Reported measurements

- KF (polycrystal, pressed at 8,000 atm, 273 K): thermal conductivity (measured) 7.1 W/(m K)
- NaCl (sample pressed at 8000 atm, 273 K): thermal conductivity (measured) 7.1 W/(m K)